Experiment gives BeSiN2 (wurtzite superstructure (oP16)) a unit cell of a = 4.98 Å, b = 5.75 Å, c = 4.67 Å.